Reported measurements

## HoMn2 (P63/mmc, C14 hexagonal Laves, extrapolated to infinite field; lowered by strong Ho anisotropy, 4 K)
Experimental results
saturation moment per atom: 2.13 μB